Laboratory data

Measurements on SiC (ceramic, hot-pressed) yield a Vickers hardness of 20 GPa.
By experiment, one obtains for ZrO2 (ceramic, orthopedic-grade ceramic) a Vickers hardness of 12 GPa.
By experiment, one obtains for Sc0.1Ce0.01ZrO2 (Fm-3m, ceramic, cubic fluorite, 9.8 N load) a Vickers hardness of 14.02 GPa.
By experiment, one obtains for Pr a Vickers hardness of 0.4 GPa.
Measurements on MgO (polycrystal) yield a Vickers hardness of 6.2 GPa.
Measurements on YBa2Cu3O6.95 (load 0.15 N, 300 K) yield a Vickers hardness of 10 GPa.
By experiment, one obtains for Al2O3 (ceramic, 99% Al2O3, density 3.8 g/cm3) a Vickers hardness of 15.9 GPa.
Measurements on Al2O3 (ceramic, 99.7% sintered alumina, approximate value) yield a Vickers hardness of 12 GPa.
Measurements on SiC (ceramic, 1.65 wt% Al additive, hot pressed 2000 C, mixed polytypes) yield a Vickers hardness of 24.2 GPa.
Measurements on TiB2 (ceramic, hot-pressed at 1650 C, 94.4% dense, 873 K) yield a Vickers hardness of 9.8 GPa.
By experiment, one obtains for Al23O27N5 (Fd-3m, ceramic, γ-AlON, spinel) a Vickers hardness of 13.8 GPa.
By experiment, one obtains for B4C (ceramic) a Vickers hardness of 35 GPa.
By experiment, one obtains for SiO2 (amorphous, fused silica) a Vickers hardness of 8 GPa.
Measurements on ZrN (ceramic) yield a Vickers hardness of 15 GPa.
Measurements on SiO2 (α-quartz) yield a Vickers hardness of 11.2 GPa.